LiAlFPO4 (at 589 nm, amblygonite, single listed value) | experimental | refractive index 1.6
Al2Si4O10(OH)2 (at 589 nm, pyrophyllite, average of mineral's range, middle principal value) | experimental | refractive index 1.587
NaH2PO4(H2O)2 (at 589 nm, biaxial crystal) | experimental | refractive index 1.4629
KTaO3 (at 633 nm, cubic perovskite, 298 K) | experimental | refractive index 2.24